TlMnF4(H2O) (298 K) | experimental | unit cell a = 13.78 Å, b = 6.63 Å, c = 10.54 Å
BaFe12O19 | experimental | unit cell a = 5.89 Å, c = 23.22 Å
NaTl (cubic) | experimental | unit cell a = 7.49 Å
Mo4O11 (γ (orthorhombic)) | experimental | unit cell a = 24.49 Å, b = 5.46 Å, c = 6.75 Å
CdLu (Pm-3m, CsCl type, 298 K) | experimental | unit cell a = 3.64 Å
Ca9BaCl2(PO4)6 (P63/m, H5_7 type) | experimental | unit cell a = 9.66 Å, c = 6.88 Å
GaFeO3 (orthorhombic, Pc21n setting) | experimental | unit cell a = 8.73 Å, b = 9.37 Å, c = 5.07 Å
O2 (γ, cubic, 48 K) | experimental | unit cell a = 6.84 Å